Some typical values of the gap are 0 eV for Al2La and 0 eV for CePd5Al2.